Laboratory data

composition	static permittivity (lab-measured)
Al2O3 (sapphire, at microwave frequencies)	9.4
CaSO4(H2O)2 (along x3, 298 K)	10.3
AlN (ceramic, at 1 MHz)	8.7
SiO2 (amorphous, film, CVD oxide, approximate)	4.2
Sr3NbGa3Si2O14 (P321, langasite type, along a, 298 K)	12.4
Ba0.4Sr0.6TiO3 (film, at 1 MHz, as-deposited on MgO, 300 K)	2620
KNbO3 (film, at 1 kHz, approximate, polycrystalline lossy film on TiN/MgO)	100
ZrSiO4 (zircon, at about 100 MHz, along c)	12.6